- Si (n-type, same on (111) and (100), with PtSi): Schottky barrier for electrons (lab-measured) 0.84 eV
- Si (n-type Si, heat-treated Pt contact, approximate, with PtSi): Schottky barrier for electrons (lab-measured) 0.85 eV
- InP (n-type, highest reported value, with Ag, 300 K): Schottky barrier for electrons (lab-measured) 0.54 eV
- Al0.22Ga0.78N (film, transferred monolayer graphene contact, AlGaN/GaN heterostructure on Si(111), with C, 298 to 448 K): Schottky barrier for electrons (lab-measured) 0.62 eV
- Si (n-type, two-step furnace anneal, ideality factor 1.03, with PtSi): Schottky barrier for electrons (lab-measured) 0.878 eV
- InP ((110) face, n-type, chemically etched surface, ideality factor 2.1, with Cr, 80 K): Schottky barrier for electrons (lab-measured) 0.21 eV
- Ge (n-type, with In, 300 K): Schottky barrier for electrons (lab-measured) 0.64 eV
- Si (n-type, with NiSi): Schottky barrier for electrons (lab-measured) 0.66 eV
- CdP2 (2e+17 carriers per cm³, n-type, electrochemically deposited metal, cleaved surface, with Ni): Schottky barrier for electrons (lab-measured) 0.9 eV
- SiC (P63mc, 6H, n-type, contact annealed 60 min at 700 C, with Ti): Schottky barrier for electrons (lab-measured) 1.04 eV
- GaAs ((100) face, n-type, clean surface, with Au): Schottky barrier for electrons (lab-measured) 0.88 eV
- SiO2 (amorphous, film, relative to Al barrier taken as 3.2 eV, with Ag): Schottky barrier for electrons (lab-measured) 4.2 eV
- GaAs ((110) face, n-type, clean UHV-cleaved surface, after 370 C anneal, with Al, C-V): Schottky barrier for electrons (lab-measured) 0.92 eV
- SiC (P63mc, (0001) face, 4H, laterally homogeneous, image-force corrected, with Ni): Schottky barrier for electrons (lab-measured) 1.6 eV
- GaAs ((100) face, n-type, clean surface, with Co): Schottky barrier for electrons (lab-measured) 0.76 eV
- GaAs (n-type, highest reported value, with Pt, 300 K): Schottky barrier for electrons (lab-measured) 0.98 eV
- ZnO ((000-1) face, low-defect crystal, oxygen plasma cleaned in vacuum, ideality factor 1.3, with Au): Schottky barrier for electrons (lab-measured) 1.07 eV
- GaN (film, 5e+17 carriers per cm³, n-type, sputtered Cu, ideality factor 1.2, zero-bias barrier, with Cu, 298 K): Schottky barrier for electrons (lab-measured) 1.13 eV
- GaN (chemically cleaned, air-exposed surface, with Ni): Schottky barrier for electrons (lab-measured) 0.9 eV
- GaP (chemically prepared surface, with Al, 298 K): Schottky barrier for electrons (lab-measured) 1.05 eV
- Si ((111) face, clean cleaved surface, with Mg): Schottky barrier for electrons (lab-measured) 0.56 eV
- Si ((111) face, n-type, cleaved surface, with Cu): Schottky barrier for electrons (lab-measured) 0.79 eV
- Ga2O3 (C2/m, 1.1e+17 carriers per cm³, β, n-type, ideality factor 1.04, with Ni): Schottky barrier for electrons (lab-measured) 1.54 eV
- SiC (P63mc, (0001) face, 6H, n-type, laterally homogeneous, image-force lowering not corrected, with Pd): Schottky barrier for electrons (lab-measured) 1.25 eV